Experimental results

As measured, Be (hcp) is found to have a density of 1.85 g/cm³.
As measured, BaCeSn2Se6 (orthorhombic) is found to have a density of 6.087 g/cm³.
ThAs2O7 (β, orthorhombic, X-ray density) was studied experimentally, and its density equals 5.62 g/cm³.
Cu0.9Zn0.1Fe2O4 (powder, tetragonal spinel, 298 K) was studied experimentally, and its density equals 5.3843 g/cm³.
As measured, Pb4As6S13 (baumhauerite) is found to have a density of 5.33 g/cm³.
Dy (P63/mmc, hcp, 298 K) was studied experimentally, and its density equals 8.536 g/cm³.
As measured, W (drawn wire fibre) is found to have a density of 19.2 g/cm³.
As measured, Eu is found to have a density of 5.27 g/cm³.
Pb (rolled) was studied experimentally, and its density equals 11.35 g/cm³.
As measured, Mn3Al2Si3O12 (cubic) is found to have a density of 4.18 g/cm³.
As measured, Th(SO4)2(H2O)8 (monoclinic) is found to have a density of 2.8 g/cm³.
As measured, Pb2(SO4)O (lanarkite, printed as specific gravity) is found to have a density of 6.92 g/cm³.